{"formula": "TaSi2 (293 to 593 K)", "source": "experimental", "linear thermal expansion coefficient [10⁻⁶/K]": 9.5}
{"formula": "Cu (polycrystal, electrodeposited, sulfate bath without additives, 293 to 473 K)", "source": "experimental", "linear thermal expansion coefficient [10⁻⁶/K]": 17}